Laboratory data

Task: give the experimental result for SiC (α, 100 g load, in the basal plane).
Answer: Knoop hardness 2755 kgf/mm²

Task: give the experimental result for MnSe ((110) face, along [1-11]).
Answer: Knoop hardness 54 kgf/mm²

Q: What Knoop hardness has been measured for MgO (Fm-3m, (001) face, rocksalt, along [100])?
A: 400 kgf/mm².

Q: What Knoop hardness has been measured for NaCl (rocksalt, along [110])?
A: 16 kgf/mm².

Task: give the experimental result for ZrB2 (100 g load).
Answer: Knoop hardness 1560 kgf/mm²

Q: What Knoop hardness has been measured for Se (hexagonal, 300 K)?
A: 75 kgf/mm².

Q: What Knoop hardness has been measured for Al2O3 (R-3c, α, sapphire, along c)?
A: 1800 kgf/mm².

Task: give the experimental result for Cu (773 K).
Answer: Knoop hardness 17.5 kgf/mm²